Reported measurements

RbFeF3 (perovskite type) by measurement -> unit cell a = 4.174 Å
Cu1.9Ge1.1P0.3S2.7 (solid solution, 90 mol% Cu2GeS3) by measurement -> unit cell a = 5.29 Å
GdFe6Sn6 (P6/mmm, YCo6Ge6 type) by measurement -> unit cell a = 5.412 Å, c = 4.446 Å
LiInP2O7 (monoclinic) by measurement -> unit cell a = 7.084 Å, b = 8.436 Å, c = 4.908 Å